Laboratory data

Experiment gives FeBO3 (weak ferromagnet) a Néel temperature of 348 K.

Experiment gives Dy0.75Ho0.25 a Néel temperature of 167 K.

Experiments find that PrCo2Si2 (I4/mmm, tetragonal) has a Néel temperature of 31 K.

Experiment gives CrB2 a Néel temperature of 88 K.

Experiments find that RbFeBr3 (P63cm) has a Néel temperature of 5.5 K.

Experiment gives MnV2O4 a Néel temperature of 52 K.

Experiments find that KFe1.5Se2 (122 structure, rhombic Fe-vacancy order, approximate; stripe order, phase in semiconducting K0.85Fe1.54Se2) has a Néel temperature of 280 K.

Experiment gives KCr3(OH)6(SO4)2 (jarosite) a Néel temperature of 4.2 K.

Experiments find that EuFeO3 (perovskite, Fe sublattice ordering, slightly canted) has a Néel temperature of 663 K.

Experiment gives PrBa2Cu3O6.93 (powder, Cu sublattice ordering) a Néel temperature of 330 K.

Experiment gives Nd0.5Bi0.5MnO3 (Pnma, orthorhombic perovskite, from maximum of dχ'/dT; competing weak ferromagnetism) a Néel temperature of 55 K.

Experiment gives UPt3 (approximate, small-moment order) a Néel temperature of 5 K.